Experimental results

Q: What bond length has been measured for ZnF2(Pb5(CrO4)3SiO4)2 (P-1, hemihedrite, shortest Pb-O at Pb(3), to O(7) and O(15), for Pb-O)?
A: 2.39 Å.

Task: give the experimental result for SnO2 (for Sn-O).
Answer: bond length 2.05 Å

Q: What bond length has been measured for Pu5Os3 (I4/mcm, W5Si3 type, for Os-Os)?
A: 2.83 Å.

Q: What bond length has been measured for CaCN2 (for C-N)?
A: 1.21 Å.

Q: What bond length has been measured for V3O5 (monoclinic, semiconducting, shortest V-V across octahedral edges, for V-V, 298 K)?
A: 2.93 Å.

Task: give the experimental result for Al2.25Nb0.75Ti3 (P-3m1, ω, Al site has slight Ti mixing, for Al-Ti).
Answer: bond length 2.65 Å

Task: give the experimental result for FeSiO3 (orthoferrosilite (orthopyroxene), mean of 7 bonds, M2 site, for Fe-O).
Answer: bond length 2.352 Å

Task: give the experimental result for Cs3BP2 (C2/c, for B-P).
Answer: bond length 1.771 Å

Q: What bond length has been measured for Na2CuF4 (distorted Na2MnCl4 type, four short bonds of distorted octahedron, for Cu-F)?
A: 1.91 Å.

Q: What bond length has been measured for Rh(NH3)5Br3 (Pnma, for Rh-Br)?
A: 2.491 Å.

Task: give the experimental result for Cu2P2O7 (C2/c, α, shortest of four P-O distances, terminal, for P-O).
Answer: bond length 1.497 Å

Q: What bond length has been measured for GaSb (four-coordinate structure, for Ga-Sb)?
A: 2.64 Å.